{"formula": "Al2O3 (R-3c, at 9.993e+07 nm, sapphire, microwave, at 3 GHz, in the basal plane)", "source": "lab-measured", "refractive index": 3.1}
{"formula": "As2S3 (at 620 nm, monoclinic, least principal value)", "source": "lab-measured", "refractive index": 2.5}
{"formula": "Al2O3 (at 630 nm, α (sapphire), along c)", "source": "lab-measured", "refractive index": 1.8}
{"formula": "NH4H2PO4 (at 560 nm, in the basal plane)", "source": "lab-measured", "refractive index": 1.5}
{"formula": "SrO (average index)", "source": "lab-measured", "refractive index": 1.9}
{"formula": "Bi2O3 (at 589 nm, sillenite)", "source": "lab-measured", "refractive index": 2.4}
{"formula": "Zn4Si2O7(OH)2(H2O) (at 589 nm, calamine, middle principal value)", "source": "lab-measured", "refractive index": 1.6}
{"formula": "CuO(UO3)(H2O)2 (at 589 nm, vandenbrandite)", "source": "lab-measured", "refractive index": 1.8}
{"formula": "InP (approximate)", "source": "lab-measured", "refractive index": 3.1}
{"formula": "Tl3AsSe3 (at 2000 nm, wavelength approximate, along c)", "source": "lab-measured", "refractive index": 3.2}
{"formula": "KB5O8(H2O)4 (at 400 nm, along c, 298 K)", "source": "lab-measured", "refractive index": 1.4}
{"formula": "NaAlSi3O8 (P-1, at 589 nm, low albite, natural, Tiburon, greatest principal value)", "source": "lab-measured", "refractive index": 1.5}
{"formula": "Na2Si2O5 (at 589 nm, monoclinic, greatest principal value)", "source": "lab-measured", "refractive index": 1.5}
{"formula": "SiO2 (powder, quartz, 99% SiO2 filler)", "source": "lab-measured", "refractive index": 1.6}
{"formula": "BaZnF4 (at 1060 nm, least principal value)", "source": "lab-measured", "refractive index": 1.5}
{"formula": "FeMgSi2O6 (at 589 nm, middle principal value)", "source": "lab-measured", "refractive index": 1.7}
{"formula": "InAs (at 826.6 nm)", "source": "lab-measured", "refractive index": 3.7}
{"formula": "CaAl2Si2O8 (at 589 nm, anorthite, middle principal value)", "source": "lab-measured", "refractive index": 1.6}
{"formula": "SrSO4 (at 589 nm, celestine, least principal value, 221 K)", "source": "lab-measured", "refractive index": 1.6}
{"formula": "Ca(H2PO4)2(H2O) (P-1, at 610 nm, least principal value)", "source": "lab-measured", "refractive index": 1.5}
{"formula": "BaMnF4 (at 589 nm, least principal value)", "source": "lab-measured", "refractive index": 1.5}
{"formula": "ZnS (infrared window material)", "source": "lab-measured", "refractive index": 2.2}
{"formula": "PbMoO4 (at 671 nm, wulfenite, along c)", "source": "lab-measured", "refractive index": 2.3}
{"formula": "KF (at 589 nm)", "source": "lab-measured", "refractive index": 1.4}
{"formula": "CsBr (at 589 nm, eight-coordinate)", "source": "lab-measured", "refractive index": 1.7}
{"formula": "SiO2 (at 589 nm, α-cristobalite, pure synthetic, in the basal plane)", "source": "lab-measured", "refractive index": 1.5}
{"formula": "Na0.75K0.25AlSiO4 (at 589 nm, nepheline, mean of principal indices)", "source": "lab-measured", "refractive index": 1.5}
{"formula": "CaMgSi2O6 (C2/c, at 589 nm, diopside, mean of the principal indices)", "source": "lab-measured", "refractive index": 1.7}
{"formula": "Fe (at 10000 nm)", "source": "lab-measured", "refractive index": 6.3}
{"formula": "Co(NO3)2(H2O)6 (at 589 nm, single value listed)", "source": "lab-measured", "refractive index": 1.5}
{"formula": "CsBF4 (Pnma, at 589 nm, barite type, single value)", "source": "lab-measured", "refractive index": 1.4}
{"formula": "PbF2 (infrared)", "source": "lab-measured", "refractive index": 1.7}